Values from experiment

compound, source, Knoop hardness [kgf/mm²]
"TlBr (500 g load, <110> and <100>)", experimental, 11.9
"Al2O3 (alpha, 100 g load, synthetic boule, random crystal orientation, 298 K)", experimental, 1950
"Al2O3 (white fused alumina abrasive grit, 100 g load)", experimental, 2122
"SiC ((001) face, α, 100 g load)", experimental, 2550
"SiC (F-43m, (111) face, cubic (β), 100 g load, indenter perpendicular to edge, natural face, frequent cracking)", experimental, 2772
VC (273 K), experimental, 2200
"SiC (CVD, 100 g load, 297 K)", experimental, 3000
"MnS (Fm-3m, (110) face, rocksalt, along [001])", experimental, 162